Experimental results

compound	refractive index (measured)
CdS (at 1000 nm, hexagonal, in the basal plane)	2.336
CaNi(CN)4(H2O)5 (at 589 nm, greatest principal value)	1.638
AgCl (near infrared transmission peak)	2
Te (at 10600 nm, in the basal plane)	4.7979
Be3Al2Si6O18 (at 589 nm, beryl, birefringent)	1.56
ZnO (at 633 nm, uniaxial crystal, in the basal plane)	1.99
Al7O3(BO3)(SiO4)3 (Pnma, at 589 nm, dumortierite, least principal value)	1.686
SiO2 (amorphous, at 213.86 nm, synthetic fused silica, 293 K)	1.5343
Si (amorphous, at 20830 nm)	3.62
Sb2S3 (at 762 nm, stibnite, middle principal value)	4.046
CaMn(SiO3)2 (at 589 nm, middle principal value)	1.719
Ba(UO2)2(PO4)2(H2O)6 (at 589 nm, uranocircite, along c)	1.604
MgAl2O4 (Fd-3m, at 589 nm, spinel)	1.719
NH2SO3H (at 546.1 nm, greatest principal value)	1.568
Cs2Fe(SO4)2(H2O)6 (at 589 nm, least principal value, 298 K)	1.5003
Ca2B6O11(H2O)5 (at 589 nm, colemanite, least principal value, 298 K)	1.586
TiN (at 400 nm)	1.23
H2CaV6O17(H2O)8 (at 671 nm, metahewettite, middle principal value)	2.1
Be(OH)2 (P212121, at 589 nm, behoite (β), greatest principal value)	1.548
KCa4FSi8O20(H2O)8 (at 589 nm, apophyllite, along c)	1.5429
Na2Mg(SO4)2(H2O)4 (at 589 nm, blodite, least principal value)	1.48
W (film, at 1500 nm, indicative, varies with preparation)	2.705
ZnSe (film, visible light)	2.6
RbTiOPO4 (at 589 nm, middle principal value)	1.8057
LiFePO4 (Pnma, at 589 nm, triphylite, least principal value)	1.694
Ti (film, at 633 nm, sputtered 300 nm film)	2.34
Bi (at 1000 nm, thin-film databook value)	4.5
Si (approximate, infrared)	3.4
K2SeO4 (at 656 nm, orthorhombic, least principal value)	1.5323
ZrO2 (P21/c, at 589 nm, baddeleyite, natural mineral, least principal value)	2.13
Ba3(BO3)2 (at 589 nm, greatest principal value)	1.768
La (at 404.6 nm)	1.34